Experimental results

Experiment gives TlAl(SO4)2(H2O)12 (alum) a unit cell of a = 12.23 Å.
Experiments find that NaPb (tetragonal) has a unit cell of a = 10.58 Å, c = 17.75 Å.
Experiments find that ZrO2 (tetragonal, pseudo-cubic fluorite-type cell) has a unit cell of a = 5.1 Å, c = 5.3 Å.
Experiments find that AgAlTe2 (I-42d, chalcopyrite, 298 K) has a unit cell of a = 6.31 Å, c = 11.85 Å.
Experiments find that Mn (Im-3m, δ, bcc) has a unit cell of a = 3.08 Å.
Experiment gives AgMo5P8O33 a unit cell of a = 23.05 Å, b = 4.83 Å, c = 22.93 Å.
Experiments find that CdGa2S4 (I-4) has a unit cell of c = 10.17 Å.
Experiment gives CeRe4Al8 (I4/mmm, CeMn4Al8 type) a unit cell of a = 9.06 Å, c = 5.15 Å.
Experiments find that Na3Li3Cr2F12 (Ia-3d, powder, garnet) has a unit cell of a = 12.33 Å.
Experiment gives CaFe2As2 (orthorhombic) a unit cell of c = 11.68 Å.
Experiment gives CsH3P2O7(H2O) a unit cell of a = 8.14 Å, b = 6.88 Å, c = 7.76 Å.
Experiments find that Fe2B (I4/mcm, CuAl2 type) has a unit cell of a = 5.11 Å, c = 4.25 Å.
Experiment gives Cu3VS4 (P-43m) a unit cell of a = 5.37 Å.
Experiments find that UAlCo (P-62m, Fe2P type) has a unit cell of a = 6.69 Å.
Experiments find that Cs2LiLaBr6 (Fm-3m, elpasolite (cubic K2NaAlF6 type)) has a unit cell of a = 11.28 Å.
Experiment gives Tl0.6Pb0.2Bi0.2Sr1.8Ba0.2Ca2Cu3O9 (P4/mmm, ceramic, Tl-1223, approximate, nominal composition) a unit cell of a = 3.82 Å, c = 15.3 Å.
Experiments find that FeOCl has a unit cell of a = 3.79 Å.
Experiment gives BaTi0.96Co0.04O3 (P4mm, ceramic, tetragonal perovskite, 298 K) a unit cell of a = 3.99 Å, c = 4 Å.
Experiment gives Ag2HgSnSe4 (orthorhombic) a unit cell of c = 6.99 Å.
Experiments find that Al2O3 (hexagonal, 1773 K) has a unit cell of a = 4.82 Å.
Experiment gives NbSe4 (α, tetragonal) a unit cell of a = 28.75 Å, c = 3.84 Å.
Experiment gives Al8Pb9O21 (Pa-3, cubic) a unit cell of a = 13.26 Å.
Experiment gives C13NiCl2.04 (stage 2 graphite intercalation compound, c-axis identity period (layer repeat)) a unit cell of c = 12.71 Å.
Experiment gives Ca5(PO4)3F (P63/m, fluorapatite) a unit cell of a = 9.39 Å, c = 6.88 Å.
Experiments find that NiFeVO4 (polycrystal, spinel, 298 K) has a unit cell of a = 8.36 Å.
Experiments find that CuTe2Br (monoclinic) has a unit cell of a = 8.36 Å, b = 4.95 Å, c = 15.7 Å.
Experiment gives KPaF6 a unit cell of a = 7.98 Å, b = 11.54 Å, c = 5.64 Å.
Experiment gives Mg3Al3N5 (hexagonal) a unit cell of a = 3.26 Å, c = 26.36 Å.
Experiment gives GeSe2 (orthorhombic) a unit cell of c = 16.82 Å.
Experiment gives NbN (film, cubic, grown on MgO (100) at 600 °C) a unit cell of a = 4.44 Å.
Experiments find that GeS2 (orthorhombic) has a unit cell of a = 11.66 Å, b = 22.34 Å, c = 6.86 Å.
Experiment gives Pr1.1Sc2.9(BO3)4 (composition is that of the growth charge) a unit cell of a = 7.71 Å, b = 9.83 Å, c = 12.03 Å.